Values from experiment

[experimental] Nb3Ge (zero-resistance value): superconducting temperature = 23.2 K
[experimental] YBa2Cu3O6.92 (optimally doped): superconducting temperature = 92 K
[experimental] Tl2Ba2Ca2Cu3O10 (polycrystal, 2223, oxygen deficient): superconducting temperature = 99.5 K
[experimental] W4.8Ta0.2SiB2 (I4/mcm, polycrystal, Mo5SiB2 type (T2)): superconducting temperature = 6.5 K
[experimental] Bi2Sr2CaCu2O8 (Bi-2212, onset, after cycling to 850 C in air): superconducting temperature = 77 K
[experimental] W3O (Pm-3n, film, A15): superconducting temperature = 3.35 K
[experimental] ErBa2Cu3O7 (approximate, bulk): superconducting temperature = 90 K
[experimental] Pd0.1Zr0.9 (P63/mmc, A3): superconducting temperature = 7.5 K